Experimental results

As measured, UO4(H2O)4 (studtite, calculated from lattice constants) is found to have a density of 3.64 g/cm³. Pb5Sb4S11 (β, orthorhombic, calculated from X-ray cell) was studied experimentally, and its density equals 6.21 g/cm³. As2S3 (orpiment) was studied experimentally, and its density equals 3.4 g/cm³. As measured, Ag3AuTe2 (I4132, petzite, X-ray density) is found to have a density of 9.22 g/cm³. WC (hexagonal, 298 K) was studied experimentally, and its density equals 15.65 g/cm³. Zr0.6438Yb0.3562O1.8219 (Fm-3m, fluorite) was studied experimentally, and its density equals 7.167 g/cm³. Al3Ni2 (P-3m1, hexagonal) was studied experimentally, and its density equals 4.76 g/cm³. As measured, Fe4(AsO4)3(SO4)(OH)(H2O)15 (zykaite) is found to have a density of 2.5 g/cm³. As measured, Cu4SnS4 (Pnma) is found to have a density of 4.86 g/cm³. As measured, K2SnCl6 (Fm-3m, I1_1 type) is found to have a density of 2.71 g/cm³. As measured, H2O (ice I, 273 K) is found to have a density of 0.9168 g/cm³. CeAl2 was studied experimentally, and its density equals 4.924 g/cm³. As measured, U (orthorhombic, 298 K) is found to have a density of 19.16 g/cm³. As measured, Fe2O3 is found to have a density of 5.18 g/cm³. As measured, Se (P21/c, α monoclinic (Se8 rings)) is found to have a density of 4.46 g/cm³. As measured, CaCN2 (given as specific gravity) is found to have a density of 2.29 g/cm³. Sn2Pb5Bi4Se13 (monoclinic, calculated from X-ray cell) was studied experimentally, and its density equals 7.552 g/cm³. As measured, CaMg(CO3)2 (dolomite, approximate specific gravity) is found to have a density of 2.9 g/cm³. Cu0.58Pb12.72Sb7.04Bi0.24S24 (meneghinite, calculated from X-ray cell) was studied experimentally, and its density equals 6.393 g/cm³. Cu2CdGeSe4 (I-42m, stannite, 300 K) was studied experimentally, and its density equals 5.707 g/cm³. As measured, (NH4)2PdCl6 (288 to 298 K) is found to have a density of 2.42 g/cm³. Rb3BAs2 (monoclinic, calculated from X-ray cell) was studied experimentally, and its density equals 3.334 g/cm³. Fe3O4 (magnetite, mean value for mineral) was studied experimentally, and its density equals 5.17 g/cm³. As measured, Sc2SiO5 (C2/c, monoclinic C2/c) is found to have a density of 3.52 g/cm³. K2SO4 (specific gravity 60/60 F, 289 K) was studied experimentally, and its density equals 2.662 g/cm³. YNbO4 was studied experimentally, and its density equals 5.52 g/cm³. Cu2S (99.8% pure, 295.55 K) was studied experimentally, and its density equals 5.76 g/cm³. UB12 (Fm-3m, UB12 type, theoretical (X-ray) density) was studied experimentally, and its density equals 5.82 g/cm³. As measured, MgFe2O4 (Fd-3m, spinel) is found to have a density of 4.547 g/cm³. ZnFe2O4 (franklinite) was studied experimentally, and its density equals 5.32 g/cm³. As measured, MgFeTaO5 (X-ray density) is found to have a density of 5.876 g/cm³. As measured, Ca3Si(SO4)2(OH)6(H2O)12 (kottenheimite, hexagonal) is found to have a density of 1.92 g/cm³.